Measured properties

Q: What linear thermal expansion coefficient has been measured for Ce (averaged over crystal directions, 600 K)?
A: 6.2 10⁻⁶/K.

Q: What linear thermal expansion coefficient has been measured for Mo2B (I4/mcm, CuAl2 type)?
A: 5 10⁻⁶/K.

Q: What linear thermal expansion coefficient has been measured for Al2O3 (ruby, Cr-doped, along c)?
A: 5.3 10⁻⁶/K.

Task: give the experimental result for Sm2S3.
Answer: linear thermal expansion coefficient 11.9 10⁻⁶/K

Q: What linear thermal expansion coefficient has been measured for Fe (ferrite)?
A: 12 10⁻⁶/K.

Q: What linear thermal expansion coefficient has been measured for CoSb (200 K)?
A: 11.4 10⁻⁶/K.

Task: give the experimental result for Bi (rhombohedral, in the basal plane, 293 K).
Answer: linear thermal expansion coefficient 11.7 10⁻⁶/K

Task: give the experimental result for Cd (293 K).
Answer: linear thermal expansion coefficient 29.9 10⁻⁶/K

Q: What linear thermal expansion coefficient has been measured for W (along fiber axis, 298 K)?
A: 4.5 10⁻⁶/K.

Q: What linear thermal expansion coefficient has been measured for Cr (298 K)?
A: 6.9 10⁻⁶/K.

Task: give the experimental result for SiO2 (α-quartz, mean over range, along a, 273 to 673 K).
Answer: linear thermal expansion coefficient 18.5 10⁻⁶/K

Task: give the experimental result for UN (300 to 1000 K).
Answer: linear thermal expansion coefficient 8.9 10⁻⁶/K

Task: give the experimental result for Ir (mean coefficient).
Answer: linear thermal expansion coefficient 6.2 10⁻⁶/K

Q: What linear thermal expansion coefficient has been measured for Mg (P63/mmc, hcp, 293 to 573 K)?
A: 27.9 10⁻⁶/K.

Q: What linear thermal expansion coefficient has been measured for BeO (ceramic, 238 K)?
A: 3.8 10⁻⁶/K.

Q: What linear thermal expansion coefficient has been measured for BP (cubic, 1000 K)?
A: 5.4 10⁻⁶/K.

Task: give the experimental result for Si3N4 (ceramic, reaction-sintered).
Answer: linear thermal expansion coefficient 2.99 10⁻⁶/K

Q: What linear thermal expansion coefficient has been measured for Ni (99.98% pure, 294 to 811 K)?
A: 15.5 10⁻⁶/K.

Q: What linear thermal expansion coefficient has been measured for Ag (Fm-3m, fcc (A1), 273 to 373 K)?
A: 19.7 10⁻⁶/K.

Q: What linear thermal expansion coefficient has been measured for La3Ga5SiO14 (langasite, along c)?
A: 4.08 10⁻⁶/K.

Q: What linear thermal expansion coefficient has been measured for Si3N4 (ceramic, hot isostatically pressed, 4 wt% yttria additive, 298 to 1273 K)?
A: 3.9 10⁻⁶/K.

Task: give the experimental result for Zr.
Answer: linear thermal expansion coefficient 5.82 10⁻⁶/K

Q: What linear thermal expansion coefficient has been measured for CsBSi5O12 (powder, CAS zeolite type, orthorhombic, along b, 293 K)?
A: -1 10⁻⁶/K.

Q: What linear thermal expansion coefficient has been measured for (Mg0.30Fe0.68Ca0.02)2Si2O6 (orthopyroxene, mean from room temperature, along c)?
A: 15.4 10⁻⁶/K.